[experimental] NaAlSi3O8 (low albite, x2 parallel to b, x1 perpendicular to b and c): elastic constant C45 = -2.4 GPa